Reported measurements

In the laboratory, Al2O3 (at 1 kHz, 298 K) shows a static permittivity of 9.87.
According to lab measurements, Bi3.25Nd0.75Ti3O12 (ceramic, plate-like grains) has a static permittivity of 148.